Laboratory data

Q: What Curie temperature has been measured for FeOOH (feroxyhyte (δ′))?
A: 155 °C.

Task: give the experimental result for Sm0.8Zr0.2(Fe0.75Co0.25)11.5Ti0.5.
Answer: Curie temperature 528 °C

Task: give the experimental result for MnP (Pnma, B31).
Answer: Curie temperature 22 °C

Task: give the experimental result for Fe75P15C10 (amorphous).
Answer: Curie temperature 320 °C

Task: give the experimental result for Fe0.482Ni0.518.
Answer: Curie temperature 520 °C

Task: give the experimental result for Rh2Mn5Bi4 (face-centred cubic).
Answer: Curie temperature -7 °C

Q: What Curie temperature has been measured for Ni (bulk, approximate)?
A: 358 °C.

Task: give the experimental result for NdFe10.5V1.5 (I4/mmm, ThMn12 type).
Answer: Curie temperature 377 °C

Q: What Curie temperature has been measured for Fe0.9Ni0.1?
A: 750 °C.

Task: give the experimental result for NiFe2O4.
Answer: Curie temperature 575 °C

Q: What Curie temperature has been measured for Fe0.2Ni0.8?
A: 560 °C.

Q: What Curie temperature has been measured for La0.5Tl0.5Fe12O19 (P63/mmc, magnetoplumbite)?
A: 430 °C.

Task: give the experimental result for Fe14Gd2B (polycrystal, tetragonal Fe14R2B, main phase in crystallized melt-spun Fe77R15B8 ribbon).
Answer: Curie temperature 380 °C

Task: give the experimental result for Fe0.978Pd0.022.
Answer: Curie temperature 763 °C

Task: give the experimental result for Fe3Pt (Invar alloy, 75Fe-25Pt, cubic).
Answer: Curie temperature 80 °C

Task: give the experimental result for Mg1.4Fe1.2Sn0.4O4 (Fd-3m, spinel, slowly cooled).
Answer: Curie temperature -50 °C